Li2SO4 (F-43m, β) by measurement -> heat of fusion 2.05 kcal/mol
Bi by measurement -> heat of fusion 2.755 kcal/mol